As measured, ZnSb (doped, electrical conductivity 556 S/cm, 298 K) is found to have a thermal conductivity of 0.03 W/(cm K).
As measured, S (amorphous, 298 K) is found to have a thermal conductivity of 0.00205 W/(cm K).
Al (purity at least 99.9%, 300 K) was studied experimentally, and its thermal conductivity equals 2.37 W/(cm K).
As measured, Al2O3 (R-3c, sapphire, approximate value near the low-temperature maximum, 30 K) is found to have a thermal conductivity of 200 W/(cm K).
As measured, C (Fd-3m, polycrystal, diamond, CVD plate, perpendicular to plate, isotopically enriched, 0.055% 13C, 298 K) is found to have a thermal conductivity of 26 W/(cm K).
Na (4.2 K) was studied experimentally, and its thermal conductivity equals 48 W/(cm K).
As measured, Pb (573 K) is found to have a thermal conductivity of 0.33 W/(cm K).
Cd (194 K) was studied experimentally, and its thermal conductivity equals 1.05 W/(cm K).
As measured, Se (lattice part, 298 K) is found to have a thermal conductivity of 0.02 W/(cm K).
ThO2 (ceramic, hot pressed, bulk density 9.58 g/cm3, gold-coated ends, 355.9 K) was studied experimentally, and its thermal conductivity equals 0.106 W/(cm K).
As measured, Zn (273 K) is found to have a thermal conductivity of 1.17 W/(cm K).
As measured, CoSb3 (2.4e+18 carriers per cm³, skutterudite, Ni-doped, n-type, 298 K) is found to have a thermal conductivity of 0.049 W/(cm K).
As measured, Si (near-intrinsic, 300 K) is found to have a thermal conductivity of 1.45 W/(cm K).
MgAl2O4 (Fd-3m, spinel, 298 K) was studied experimentally, and its thermal conductivity equals 0.15 W/(cm K).
SiC (alpha, 873 K) was studied experimentally, and its thermal conductivity equals 0.335 W/(cm K).
SnO2 (ceramic, 98 wt% SnO2, bulk density 6.56 g/cm3, 361.4 K) was studied experimentally, and its thermal conductivity equals 0.256 W/(cm K).
C (Fd-3m, diamond, type IIa, isotopically purified 12C, averaged literature data, 150 K) was studied experimentally, and its thermal conductivity equals 184 W/(cm K).
Y3Al5O12 (Ia-3d, garnet, 300 K) was studied experimentally, and its thermal conductivity equals 0.11 W/(cm K).
As measured, C (P63/mmc, graphite, along c, 298 K) is found to have a thermal conductivity of 0.06 W/(cm K).
As measured, W (1000 K) is found to have a thermal conductivity of 1.21 W/(cm K).
As measured, C (Fd-3m, diamond, natural, type IIa, 293 K) is found to have a thermal conductivity of 26 W/(cm K).
As measured, CuInTe2 (I-42d, chalcopyrite) is found to have a thermal conductivity of 0.063 W/(cm K).
As measured, Mo (bcc, 1273 K) is found to have a thermal conductivity of 1.05 W/(cm K).
As measured, Au (300 K) is found to have a thermal conductivity of 3.2 W/(cm K).